Al2O3 (γ (cubic, defect spinel)) by measurement -> density 3.42 g/cm³